{"formula": "W (500 K)", "source": "experimental", "thermal conductivity [W/(m K)]": 146}
{"formula": "MgO (ceramic, bulk density 3.21 g/cm3, not fully dense, 311 K)", "source": "experimental", "thermal conductivity [W/(m K)]": 36.7}
{"formula": "MgO (298 K)", "source": "experimental", "thermal conductivity [W/(m K)]": 49.286}
{"formula": "Al2O3 (ceramic, corrected to zero porosity, 1473 K)", "source": "experimental", "thermal conductivity [W/(m K)]": 5.52}
{"formula": "Ti (polycrystal, commercially pure, wrought, 298 K)", "source": "experimental", "thermal conductivity [W/(m K)]": 16}
{"formula": "Si (300 K)", "source": "experimental", "thermal conductivity [W/(m K)]": 159}
{"formula": "AlN (ceramic, CaO-doped sintered substrate, no visible second phase)", "source": "experimental", "thermal conductivity [W/(m K)]": 208}
{"formula": "Sm (polycrystal, 150 K)", "source": "experimental", "thermal conductivity [W/(m K)]": 9.2}